compound	elastic constant C44 (experimental) [GPa]
RbCl	5.03
Ni3Al (Pm-3m, L1_2, 298 K)	125
Gd2(MoO4)3	25.2
HgTe (298 K)	21.23
Ag	44
TiB2 (hexagonal, 298 K)	250
UO2 (Fm-3m, fluorite)	64
Na2SO4 (orthorhombic)	15
Pb0.50Sn0.50Te (Fm-3m, NaCl structure, 298 K)	13
Os	270
Si (Fd-3m, diamond)	80.1
Mg2SiO4 (forsterite (olivine))	65.9
Pb (298 K)	15
Hg3In2Te6 (77 K)	19.9
GaAs (298 K)	59.52
V	42